Researchers measured NaBeCaSi2O6F (at 589 nm, leucophane, greatest principal value) and found that its refractive index is 1.594.

Researchers measured Pb3(CO3)2(OH)2 and found that its refractive index is 2.

Researchers measured Al3(OH)3(PO4)2(H2O)5 (Pnma, at 589 nm, wavellite, natural, Trenice, middle principal value) and found that its refractive index is 1.526.

When EuTe (Fm-3m, at 4f-5d absorption edge) is measured, the refractive index is 2.71.

Researchers measured GaAs (at the band-gap photon energy) and found that its refractive index is 3.62.

Researchers measured CaF2 (average index) and found that its refractive index is 1.43.

Researchers measured NaCl (Fm-3m, at 2000 nm, rock salt) and found that its refractive index is 1.525.

When Al (at 193 nm) is measured, the refractive index is 0.113.

Researchers measured HgS (at 671 nm, cinnabar, along c) and found that its refractive index is 3.142.

When Gd2O3 (at 589 nm, B-type, only one index listed) is measured, the refractive index is 2.04.

When Fe6(PO4)4(OH)5(H2O)4 (C2/c, at 589 nm, beraunite, least principal value) is measured, the refractive index is 1.775.

When HFe(SO4)2(H2O)4 (at 589 nm, rhomboclase, artificial, greatest principal value) is measured, the refractive index is 1.635.

Researchers measured K2Ge4O9 (at 589 nm, middle principal value) and found that its refractive index is 1.7273.

Researchers measured CaF2 (at 228.8 nm) and found that its refractive index is 1.4764.

When CaPb3Al2Si10O24(OH)6 (at 589 nm, wickenburgite, along c) is measured, the refractive index is 1.648.

Researchers measured MnFe4(PO4)3(OH)5 (Cmcm, at 589 nm, frondelite, natural crystal, Sapucaia, least principal value) and found that its refractive index is 1.869.